Band gap
- CsPbBr2Cl: 2.57 eV
- Nb3Se5Cl7: 1.49 eV